Laboratory data

[measured] C (Fd-3m, diamond, CVD diamond): thermal conductivity = 22 W/(cm K)
[measured] B4C (ceramic, hot-pressed, density 2.5 g/cm3, 469.3 K): thermal conductivity = 0.247 W/(cm K)
[measured] NaCl (Fm-3m, rocksalt, 298 K): thermal conductivity = 0.071 W/(cm K)
[measured] Fe (573 K): thermal conductivity = 0.62 W/(cm K)
[measured] Mg2SiO4 (Pnma, forsterite, lightly Cr4+-doped): thermal conductivity = 0.08 W/(cm K)
[measured] Cu (high-purity copper, approximate value, 8 K): thermal conductivity = 302 W/(cm K)
[measured] TlBr (cubic, 343.2 K): thermal conductivity = 0.00586 W/(cm K)
[measured] Dy (hexagonal, 298 K): thermal conductivity = 0.11 W/(cm K)
[measured] GaAs (cubic): thermal conductivity = 0.55 W/(cm K)
[measured] Ni (at least 99.9% pure, 1000 K): thermal conductivity = 0.718 W/(cm K)
[measured] Ge (high-purity specimen, 300 K): thermal conductivity = 0.599 W/(cm K)
[measured] LiYF4 (I41/a, scheelite, Nd-doped): thermal conductivity = 0.06 W/(cm K)
[measured] Ta (purity at least 99.9%, 5 K): thermal conductivity = 0.571 W/(cm K)
[measured] Al (Fm-3m, fcc): thermal conductivity = 2.28 W/(cm K)
[measured] Ar (solid, 4.2 K): thermal conductivity = 0.02 W/(cm K)
[measured] SiC (P63mc, 3.5e+17 carriers per cm³, 6H, n-type, in the basal plane, 298 K): thermal conductivity = 3.8 W/(cm K)
[measured] Fe3C (cementite, 298.2 K): thermal conductivity = 0.0711 W/(cm K)
[measured] Ca0.19Ba0.81TiO3 (sample density 5.28 g/cm3, 421.7 K): thermal conductivity = 0.03 W/(cm K)
[measured] Pb (500 K): thermal conductivity = 0.325 W/(cm K)
[measured] Cu (purity at least 99.9%, 30 K): thermal conductivity = 43 W/(cm K)
[measured] ZnO (P63mc, wurtzite, measured on O face): thermal conductivity = 1.1 W/(cm K)
[measured] Cu (annealed, 293 K): thermal conductivity = 3.94 W/(cm K)
[measured] Bi (total, pure sample of large crystal size, 4 K): thermal conductivity = 15 W/(cm K)
[measured] CuInSe2 (273 K): thermal conductivity = 0.086 W/(cm K)
[measured] InP (semi-insulating substrate): thermal conductivity = 0.7 W/(cm K)
[measured] NbGe2: thermal conductivity = 0.31 W/(cm K)
[measured] Ni3Sn4 (monoclinic): thermal conductivity = 0.196 W/(cm K)
[measured] Mo (1973 K): thermal conductivity = 0.88 W/(cm K)
[measured] Be (1000 K): thermal conductivity = 0.96 W/(cm K)
[measured] H2O (P63/mmc, ice Ih, 93 K): thermal conductivity = 0.07 W/(cm K)
[measured] Be (291 K): thermal conductivity = 1.793 W/(cm K)
[measured] V (1000 K): thermal conductivity = 0.39 W/(cm K)